Reported measurements

Q: What work function has been measured for Nb?
A: 4.2 eV.

Task: give the experimental result for Co (approximate value).
Answer: work function 4.8 eV

Q: What work function has been measured for TbB6?
A: 3.26 eV.

Task: give the experimental result for Tm (polycrystal).
Answer: work function 3.1 eV

Q: What work function has been measured for Pt (Richardson plot value, 1700 to 2100 K)?
A: 5.32 eV.

Q: What work function has been measured for Y?
A: 3.07 eV.

Q: What work function has been measured for ZrO2 (catalyst support, p-type)?
A: 5 eV.

Q: What work function has been measured for W (approximate, bare thermionic electrode)?
A: 4.5 eV.

Task: give the experimental result for Ir (fcc).
Answer: work function 5.27 eV

Task: give the experimental result for PtSi (approximate mid-value of reported values).
Answer: work function 5.4 eV

Q: What work function has been measured for CeB6 (apparent (Richardson) work function)?
A: 2.59 eV.

Task: give the experimental result for Ta ((100) face, bcc).
Answer: work function 4.15 eV

Task: give the experimental result for Zr.
Answer: work function 4.09 eV

Task: give the experimental result for Th (zero-temperature intercept of linear fit in T).
Answer: work function 3.38 eV

Q: What work function has been measured for Ta (Im-3m, (110) face, bcc)?
A: 4.8 eV.

Q: What work function has been measured for LaB6 ((100) face, effective work function, zero-field, activated at 1923 K, 1873 K)?
A: 2.86 eV.

Q: What work function has been measured for Mo (Im-3m, (110) face, bcc)?
A: 5 eV.

Q: What work function has been measured for Ti?
A: 4.31 eV.

Task: give the experimental result for LaB6 (thermionic emitter).
Answer: work function 2.7 eV

Q: What work function has been measured for TiC (2000 K)?
A: 3.82 eV.

Q: What work function has been measured for Bi (R-3m, A7)?
A: 4.28 eV.

Q: What work function has been measured for Co2O3 (Richardson constant A = 2.17e-2 A/cm2/K2)?
A: 4.06 eV.

Q: What work function has been measured for Dy0.03La0.97B6 (effective work function, activated at 1923 K; bulk composition, surface La-enriched, 1873 K)?
A: 2.94 eV.

Task: give the experimental result for Mo (Richardson fit, A = 60.2 A/cm2/K2).
Answer: work function 4.4379 eV